Measured properties

| compound | activation energy of diffusion [eV], lab-measured |
|---|---|
| Si (intrinsic, neutral-vacancy component, for B) | 3.4 |
| Nb (tritium, dilute, for T) | 0.14 |
| W (for W) | 6.6 |
| AgCl (vacancy pair component, for Cl, 580 to 706 K) | 1.7 |